Values from experiment

## Si (electron irradiated, for vacancy-phosphorus complex (E-centre))
Measured results
defect level below the conduction band: 0.4 eV

## Si (double donor, substitutional, for Se)
Measured results
defect level below the conduction band: 0.29 eV

## TiO2 (donor, impurity ionisation energy, for Nb)
Measured results
defect level below the conduction band: 0.2 eV

## CaF2 (2+ ground state, optical photoionization threshold, for Ho, 298 K)
Measured results
defect level below the conduction band: 1.8 eV

## Lu2SiO5 (3+ ground state, optical photoionization threshold, approximate, for Pr)
Measured results
defect level below the conduction band: 5.3 eV

## GaN (film, n-type, MBE grown, vacancy-related, for Ga vacancy)
Measured results
defect level below the conduction band: 2.7 eV

## Si (A-centre, electron irradiated, for oxygen-vacancy pair)
Measured results
defect level below the conduction band: 0.17 eV

## Ge (acceptor, level E2, for Au)
Measured results
defect level below the conduction band: 0.6 eV

## SiC (R3m, 15R, donor, for N)
Measured results
defect level below the conduction band: 0.11 eV

## Ba2Si5N8 (2+ ground state, optical photoionization threshold, approximate, for Eu, 298 K)
Measured results
defect level below the conduction band: 3 eV

## SiC (P63mc, 6H, acceptor, E1/E2 centre, for C vacancy)
Measured results
defect level below the conduction band: 0.45 eV

## Si (double acceptor, -/2- level, for Zn)
Measured results
defect level below the conduction band: 0.52 eV